Measured properties

[measured] Pd (293 K): Young's modulus = 112.78 GPa